Experimental results

By experiment, one obtains for BaMnS2 (Pnma, SrZnO2 type) a density of 4.19 g/cm³.
Measurements on Fe (1073 K) yield a density of 7.5 g/cm³.
Measurements on Mg (approximate) yield a density of 1.7 g/cm³.
By experiment, one obtains for K2NaRhF6 (Fm-3m, powder, elpasolite) a density of 3.57 g/cm³.
By experiment, one obtains for CoCl2(H2O)6 (298 K) a density of 1.924 g/cm³.
Measurements on NaH yield a density of 1.38 g/cm³.
By experiment, one obtains for Cr2(SO4)3 (hexagonal, 298 K) a density of 3.1 g/cm³.
By experiment, one obtains for ThGe2 (Cmcm, ZrSi2 type) a density of 8.66 g/cm³.
By experiment, one obtains for SbTa0.61Nb0.39O4 (stibiotantalite, natural crystal, composition from analysis) a density of 6.8 g/cm³.
By experiment, one obtains for NaCl (halite, 298 K) a density of 2.165 g/cm³.
Measurements on KCl (sylvite, approximate, 298 K) yield a density of 1.99 g/cm³.
Measurements on Sm (α, 293 K) yield a density of 7.54 g/cm³.
By experiment, one obtains for LiAg3O2 (Ibam) a density of 7.04 g/cm³.
Measurements on RbInGeSe4 (orthorhombic, from X-ray cell) yield a density of 4.475 g/cm³.
Measurements on Ag3AuTe2 (petzite) yield a density of 9.1 g/cm³.
By experiment, one obtains for NaCl (Fm-3m, halite) a density of 2.2 g/cm³.
By experiment, one obtains for CaC2 (specific gravity) a density of 2.22 g/cm³.
Measurements on ThTe2O6 (cubic, X-ray density) yield a density of 5.95 g/cm³.
Measurements on Hg2Cl2 (tetragonal, X-ray density, 298 K) yield a density of 7.19 g/cm³.
By experiment, one obtains for Ca3Al2(SiO4)3 (Ia-3d, grossular, pure synthetic, given as specific gravity) a density of 3.594 g/cm³.
By experiment, one obtains for Fe3(SO4)4(H2O)14 (römerite) a density of 2.17 g/cm³.
Measurements on Mg0.75Fe0.36Al1.90O4 (Fd-3m, pleonaste, spinel, 298 K) yield a density of 3.826 g/cm³.
By experiment, one obtains for Sn10In14P22I8 (cubic) a density of 5.535 g/cm³.
By experiment, one obtains for Na3AlF6 (298 K) a density of 2.97 g/cm³.